Laboratory data

- Zr (293 to 373 K): linear thermal expansion coefficient (experimental) 5.84 10⁻⁶/K